compound, source, linear thermal expansion coefficient [10⁻⁶/K]
ZnSe (300 K), measured, 7.5
"MgFeTaO5 (pseudobrookite, Cmcm setting, along a, 293 to 1293 K)", measured, 1.9
"TiO2 (P42/mnm, rutile, along c, 673 to 1073 K)", measured, 10.8
"Si3N4 (ceramic, hot-pressed, 1% MgO additive, Ceradyne 147A, 773 K)", measured, 2.6
SiC (approximate), measured, 5.9
Be (773 K), measured, 18
Sn (100 K), measured, 16.5
"Al2O3 (sapphire, along c, 293 to 1273 K)", measured, 9.03
"Ta (bcc, 298 to 1273 K)", measured, 7.09
CuGaTe2, measured, 11.2
"W (polycrystal, 99.95% purity, 293 K)", measured, 4.5
"C (graphite, 298 K)", measured, 7.6
"Re (P63/mmc, hcp)", measured, 6.63
LaSrCoO4 (298 to 1123 K), measured, 22.3
"Al2O3 (sapphire, in plane of substrate, manufacturer's value)", measured, 5
GaAs (approximate value), measured, 6
"In (tetragonal, in the basal plane, 400 K)", measured, 77.3
"Ag (approximate, 273 to 1173 K)", measured, 22
Ta (1773 K), measured, 8
GaAs (600 K), measured, 6.59
Th (800 K), measured, 14.2
"AgCuSe (orthorhombic, average over axes, 295 to 373 K)", measured, 29.81
"NpO2 (Fm-3m, fluorite, 293 to 1300 K)", measured, 10.8
Rh (298 K), measured, 7.9
Ba (298 K), measured, 20.6
"AlN (ceramic, substrate ceramic)", measured, 4.6
"SiO2 (amorphous, fused quartz, 273 to 1073 K)", measured, 0.546
Be (100 K), measured, 1.32
"SrSmCo1.8Mn0.2O6 (double perovskite, oxygen-deficient (O6-delta), wide-range average, may include chemical expansion, 298 to 1123 K)", measured, 21
"ZrSiO4 (I41/amd, zircon, natural mineral sand, 293 to 873 K)", measured, 4.1
"La3Ga5.5Ta0.5O14 (langatate, along c)", measured, 3.83
MoC (298 to 1773 K), measured, 8.23